Experimental results

When LiB3O5 (Pna21, at 253.7 nm, middle principal value) is measured, the refractive index is 1.6582.
When ZnO (at 436 nm, in the basal plane, 293 K) is measured, the refractive index is 2.137.
When Ca6Fe2(SO4)3(OH)12(H2O)26 (at 589 nm, along c) is measured, the refractive index is 1.492.
When Na2B4O7(H2O)10 (at 486 nm, borax, middle principal value) is measured, the refractive index is 1.475.